Experiments find that Cu80Zr20 (amorphous) has a Vickers hardness of 410 kgf/mm².

Experiments find that CrB2 (HV 0.05 (50 gf load)) has a Vickers hardness of 2100 kgf/mm².

Experiment gives Pt0.778Cu0.222 (quenched, disordered solid solution) a Vickers hardness of 150 kgf/mm².

Experiments find that Zr2(Fe0.75Ni0.25) (polycrystal, body-centred tetragonal Zr2Fe type, phase in diffusion layer heated at 960 C, approximate composition) has a Vickers hardness of 430 kgf/mm².

Experiments find that Mo0.9669Ir0.0331 (300 K) has a Vickers hardness of 439 kgf/mm².

Experiments find that Tc (P63/mmc, hcp) has a Vickers hardness of 160 kgf/mm².

Experiment gives C60 (monomer C60) a Vickers hardness of 15 kgf/mm².

Experiments find that Pu (P21/m, polycrystal, alpha, cast, 99.50% purity, 298 K) has a Vickers hardness of 270 kgf/mm².

Experiment gives W0.53NbMoTa (Im-3m, polycrystal, bcc, laser cladding deposited) a Vickers hardness of 497 kgf/mm².

Experiment gives Er (polycrystal, as-cast, 298 K) a Vickers hardness of 60 kgf/mm².

Experiments find that EuSe (load-corrected true hardness) has a Vickers hardness of 112.4 kgf/mm².

Experiments find that Au0.9Pt0.1 (annealed above 1000 C and quenched) has a Vickers hardness of 42 kgf/mm².

Experiments find that Pt0.831Pd0.169 (annealed) has a Vickers hardness of 80 kgf/mm².

Experiment gives U (polycrystal, commercial purity, beta annealed and water quenched, 298 K) a Vickers hardness of 220 kgf/mm².

Experiments find that VC has a Vickers hardness of 2090 kgf/mm².

Experiment gives Pt0.552Rh0.448 (annealed) a Vickers hardness of 95 kgf/mm².